BaOs4Sb12 has no band gap: it is a metal. The band gap of HfOs2 is 0 eV, as it is metallic. What is the band gap of NdOs4Sb12? It has none, as it is a metal. For AlOs, the band gap is zero.